Values from experiment

[measured] DyI2: melting point = 932.15 K
[measured] GeO2: melting point = 1386 K
[measured] ThN (cubic, congruent, under about 1 atm nitrogen): melting point = 3093 K
[measured] WCl5 (monoclinic): melting point = 521 K
[measured] Ca3Sb2: melting point = 1620 K
[measured] Al22.667O28N4 (approximate; nominal composition, x typically 1): melting point = 2420 K
[measured] Mg2Al4Si5O18 (metastable congruent melting): melting point = 1740 K
[measured] Pr2O3: melting point = 2456 K
[measured] Co: melting point = 1778 K
[measured] Sn (β-Sn): melting point = 505 K
[measured] NbB2 (hexagonal): melting point = 3272 K
[measured] CuAu: melting point = 1163 K
[measured] TaN: melting point = 3361 K
[measured] SF6 (bcc): melting point = 222 K
[measured] Rh (freezing point, IPTS-68 scale): melting point = 2236 K
[measured] MgSiO3 (enstatite (α3)): melting point = 1850 K
[measured] BeBr2 (hexagonal): melting point = 761 K
[measured] H2S2O7: melting point = 308 K
[measured] Cd(PO3)2: melting point = 1143 K
[measured] HfO2: melting point = 3144 K
[measured] Bi2S3: melting point = 1036 K
[measured] CsNO3 (cubic): melting point = 687 K
[measured] BeCl2 (beta, orthorhombic): melting point = 688 K
[measured] Si (amorphous): melting point = 1400 K
[measured] PbS (Fm-3m, NaCl type): melting point = 1391 K
[measured] Pd (IPTS-68 scale): melting point = 1828.5 K
[measured] O2 (γ, upper limit of solid phase): melting point = 54.4 K
[measured] RbI: melting point = 915.2 K
[measured] NbC: melting point = 3772 K
[measured] Rb9O2 (incongruent, peritectic decomposition to Rb2O, approximate): melting point = 308 K
[measured] Rn (triple point): melting point = 202 K
[measured] SeF6 (triple point): melting point = 238.5 K